Laboratory data

composition, source, melting point [°C]
"FeBe2 (P63/mmc, hexagonal, MgZn2 type)", measured, 1420
Sr4.4K1.1Li0.5Nb10O30 (approximate), measured, 1430
IF7, measured, 5.5
YAlO3 (Nd-doped laser crystal), measured, 1870
K3NbF8, measured, 768
VC (cubic), measured, 2700
NbF5 (MoF5 type), measured, 79
Ba4Ge3Se9Br2 (hexagonal), measured, 731